Laboratory data

CsMgCl3 (for Mg-Cl) by measurement -> bond length 2.496 Å
TiO2 (I41/amd, anatase, 4 of 6 bonds, for Ti-O) by measurement -> bond length 1.937 Å
U (α, orthorhombic, for U-U) by measurement -> bond length 2.77 Å
NaGdF4 (P-6, hexagonal β, Gd on site 1a, three nearest F, for Gd-F) by measurement -> bond length 2.345 Å
Na2Co5Mo4Cl4O16 (C2/m, shortest of several, for Na-O) by measurement -> bond length 2.36 Å
Ba3Al2F12 (Pnnm, two bridging and one terminal longer Al-F bonds, for Al-F) by measurement -> bond length 1.83 Å
CoS (P63/mmc, NiAs type, for Co-Co) by measurement -> bond length 2.6 Å
NaNO2 (Imm2, III, refinement without rotational motion, for N-O, 423 K) by measurement -> bond length 1.242 Å